Measurements on CuO (tenorite, 298.15 K) yield a standard entropy of 42.6 J/(mol K).
Measurements on LaAl2 (298 K) yield a standard entropy of 98.76 J/(mol K).
By experiment, one obtains for MgWO4 (298 K) a standard entropy of 100.9 J/(mol K).
Measurements on FeI2 (298 K) yield a standard entropy of 167.4 J/(mol K).
By experiment, one obtains for Se (298 K) a standard entropy of 42.4 J/(mol K).
Measurements on NaCN (cubic) yield a standard entropy of 115.6 J/(mol K).
Measurements on CaC2O4(H2O) (298 K) yield a standard entropy of 156.5 J/(mol K).
Measurements on Mg(OH)2 (298 K) yield a standard entropy of 63.1 J/(mol K).
Measurements on Hg3(AsO4)2 (298 K) yield a standard entropy of 323.47 J/(mol K).
By experiment, one obtains for FeCr2O4 (chromite, 298 K) a standard entropy of 146.9 J/(mol K).
By experiment, one obtains for LiAlSi2O6 (α-spodumene, 298.15 K) a standard entropy of 129.3 J/(mol K).
By experiment, one obtains for K4Fe(CN)6(H2O)3 (298 K) a standard entropy of 594 J/(mol K).
Measurements on CrCl3 (monoclinic, 298 K) yield a standard entropy of 124.7 J/(mol K).
Measurements on ZrSiO4 (298.15 K) yield a standard entropy of 84.03 J/(mol K).
By experiment, one obtains for CuBr2 (298 K) a standard entropy of 128.9 J/(mol K).
By experiment, one obtains for PbS (298.15 K) a standard entropy of 91.4 J/(mol K).